Laboratory data

compound, source, diffusion prefactor D0 [cm²/s]
"Si (substitutional mechanism, for As)", experimental, 68.6
"Al0.9995Si0.0005 (chemical interdiffusion, for Si, 723 to 873 K)", experimental, 0.48
"Ta (dilute limit, below 250 K, for H)", experimental, 2.8e-06
"Si (intrinsic, singly negative vacancy term, for As)", experimental, 12
"Si (interstitial diffusion, intrinsic Si, combined fit of two data sets, for Mn, 287 to 1473 K)", experimental, 0.00163
"Al (for Cu, 623 to 903 K)", experimental, 0.15
"Ni0.555Al0.445 (Pm-3m, B2, for Co, 1323 to 1623 K)", experimental, 0.0072
"Au0.525Cd0.475 (for Cd, 623 to 873 K)", experimental, 1.36
"Pb0.798Tl0.202 (polycrystal, for Tl, 479 to 596 K)", experimental, 0.353
"Tl2Se (pseudo-hexagonal, for Se, 423 to 573 K)", experimental, 2.25e-05
"ZrO2 (monoclinic, spheres, 700 Torr oxygen, for O)", experimental, 0.0234
"Pb (self-diffusion, for Pb)", experimental, 1.4
"GaAs (implanted Be, SiO2 cap, low-concentration part of profile, for Be, 923 to 1123 K)", experimental, 0.000146
"Au (Fm-3m, fcc, for Au)", experimental, 0.107
"Nb (bcc, for C)", experimental, 0.033
"Ge (relaxed, for As, 763 to 873 K)", experimental, 5.8
Cu (for Cu), experimental, 2.32
"Ni0.802Co0.198 (57Co tracer, for Co, 853 to 1253 K)", experimental, 0.32
"Pu0.4Zr0.6 (εβ, intrinsic diffusion in concentration gradient, for Pu)", experimental, 0.001
"Fe (Fm-3m, γ, for C)", experimental, 0.21
"KCl (for Cs, 843 to 1023 K)", experimental, 0.7
"Ti0.917Fe0.083 (β, for Fe, 1273 to 1573 K)", experimental, 3.6
"U (gamma, for Au, 1058 to 1279 K)", experimental, 0.0049
"Ge (slow component, for Cu, 873 to 973 K)", experimental, 0.04
"Al (for H, 728 to 863 K)", experimental, 0.21
CdS (for Ag), experimental, 0.007
"Ti (polycrystal, β, Fe-59 tracer, for Fe, 1173 to 1523 K)", experimental, 0.0123
"LiF (lower-temperature range, for Li, 633 to 833 K)", experimental, 4.5e-07
"Pr (β, for Ho, 1073 to 1173 K)", experimental, 0.0095
"Al2O3 (R-3c, α, high-temperature regime, intrinsic, crushed particles, for O)", experimental, 1900
"PbSe (Fm-3m, rock-salt, for Pb, 673 to 1073 K)", experimental, 4.98e-06
"Li (bcc, first term of two-exponential fit, for Li)", experimental, 0.19